{"formula": "GeO2 (sixfold-coordinated Ge, for Ge-O)", "source": "measured", "bond length [Å]": 1.86}
{"formula": "La2Se3 (Th3P4 type, for La-Se)", "source": "measured", "bond length [Å]": 3.135}
{"formula": "C60 (fcc, bond shared by two hexagons, for C-C)", "source": "measured", "bond length [Å]": 1.4}
{"formula": "Sn (shorter of two distances, stated as at the melting point, for Sn-Sn)", "source": "measured", "bond length [Å]": 3.02}
{"formula": "SrNaP3O9(H2O)3 (bridging O, for P-O)", "source": "measured", "bond length [Å]": 1.6}
{"formula": "Cr2O3 (R-3c, corundum, shorter of two Cr-O distances, for Cr-O)", "source": "measured", "bond length [Å]": 1.965}
{"formula": "LaP (Fm-3m, NaCl type, for La-P)", "source": "measured", "bond length [Å]": 3.01}
{"formula": "Ba8Pt4Yb3O17.5 (Pm-3m, square-planar Pt(II), for Pt-O)", "source": "measured", "bond length [Å]": 1.967}
{"formula": "CuF2 (shortest equatorial bonds of elongated CuF6 octahedron, for Cu-F)", "source": "measured", "bond length [Å]": 1.93}
{"formula": "CoHg(SCN)4 (for N-C)", "source": "measured", "bond length [Å]": 1.207}
{"formula": "RbO3 (P21/c, for O-O, 253 K)", "source": "measured", "bond length [Å]": 1.34}
{"formula": "Kr (Fm-3m, fcc, for Kr-Kr)", "source": "measured", "bond length [Å]": 4.03}
{"formula": "BI3 (powder, hexagonal, for B-I)", "source": "measured", "bond length [Å]": 2.1}
{"formula": "Th (α, fcc, for Th-Th, 298 K)", "source": "measured", "bond length [Å]": 3.595}
{"formula": "MgSiO3 (enstatite, mean of six, M1 site, for Mg-O)", "source": "measured", "bond length [Å]": 2.078}
{"formula": "Cs2S (for Cs-S)", "source": "measured", "bond length [Å]": 3.4}
{"formula": "CaGeO3 (garnet, average, 6-coordinated Ca, for Ca-O)", "source": "measured", "bond length [Å]": 2.29}
{"formula": "FeSb2 (Pnnm, marcasite type, shorter of two Fe-Sb distances, for Fe-Sb)", "source": "measured", "bond length [Å]": 2.57}
{"formula": "KAlSi3O8 (low microcline, mean over T2O tetrahedron, Pontiskalk, for Si-O)", "source": "measured", "bond length [Å]": 1.619}
{"formula": "GeO2 (amorphous, for Ge-O, 298 K)", "source": "measured", "bond length [Å]": 1.72}
{"formula": "Zn4S(B6O12) (boralite, for Zn-S)", "source": "measured", "bond length [Å]": 2.26}
{"formula": "(NH4)3Tc2Cl8(H2O)2 (metal-metal bond in binuclear ion, for Tc-Tc)", "source": "measured", "bond length [Å]": 2.13}
{"formula": "CaC2 (I4/mmm, CaC2 type, for C-C)", "source": "measured", "bond length [Å]": 1.19}
{"formula": "K (for K-K, 298 K)", "source": "measured", "bond length [Å]": 4.608}